Experimental results

Ba2NaNb5O15 (orthorhombic, 296 K) was studied experimentally, and its piezoelectric coefficient d33 equals 37 pC/N.

As measured, InN (P63mc, film, wurtzite, possibly underestimates true magnitude) is found to have a piezoelectric coefficient d33 of 3.9 pC/N.

As measured, Bi0.97Ga0.065Fe0.97O3 (film, effective, substrate-clamped epitaxial film on LSMO/SrTiO3, approximate composition at peak) is found to have a piezoelectric coefficient d33 of 53 pC/N.

As measured, K0.475Na0.475Li0.05Nb0.95Sb0.05O3 (ceramic, perovskite, 298 K) is found to have a piezoelectric coefficient d33 of 283 pC/N.

As measured, BaTiO3 is found to have a piezoelectric coefficient d33 of 90 pC/N.

K0.4608Na0.4904Li0.0288Bi0.02Nb0.96Zr0.04O3 (ceramic) was studied experimentally, and its piezoelectric coefficient d33 equals 252 pC/N.

As measured, K0.475Na0.475Li0.05Nb0.95Ta0.05O3 (ceramic, sintered 1110 C) is found to have a piezoelectric coefficient d33 of 200 pC/N.

As measured, Ba0.4Ca0.6Bi2Nb0.8Ta1.2O9 (ceramic) is found to have a piezoelectric coefficient d33 of 45 pC/N.